## CaSi (Bc)
Measured results
unit cell: a = 3.91 Å, b = 4.59 Å, c = 10.8 Å

## LaCrO3 (perovskite, cubic or pseudocubic cell)
Measured results
unit cell: a = 3.874 Å

## Sr(Co0.5Mo0.5)O3
Measured results
unit cell: a = 3.937 Å, c = 3.976 Å

## MnS (P63mc, γ, wurtzite, 298 K)
Measured results
unit cell: c = 6.445 Å

## MnFe2(PO4)2(OH)2(H2O)8 (pseudolaueite)
Measured results
unit cell: a = 9.647 Å, b = 7.428 Å, c = 10.194 Å

## Ga2O3 (hexagonal cell)
Measured results
unit cell: a = 4.982 Å, c = 13.433 Å

## PoHg (fcc)
Measured results
unit cell: a = 6.25 Å

## TmNiAl4 (YNiAl4 type)
Measured results
unit cell: a = 4.044 Å, b = 15.04 Å, c = 6.63 Å

## CoNb2O6 (columbite)
Measured results
unit cell: a = 14.148 Å, b = 5.712 Å, c = 5.045 Å

## FeSiO3 (ferrosilite, 298 K)
Measured results
unit cell: a = 18.43 Å, b = 9.08 Å, c = 5.24 Å

## C (P63/mmc, graphite, well-crystallised natural Ceylon graphite, 298 K)
Measured results
unit cell: c = 6.709 Å

## Ho2Ni10B5 (298 K)
Measured results
unit cell: a = 17.588 Å, b = 9.001 Å, c = 9.477 Å